Laboratory data

composition	heat of fusion (measured) [kJ/mol]
HCl (solid)	2
Cu (Fm-3m, fcc)	13